Laboratory data

compound	static permittivity (lab-measured)
Pb(Mg0.33333Nb0.66667)O3 (film, thin film, at 1 kHz, along [001])	3800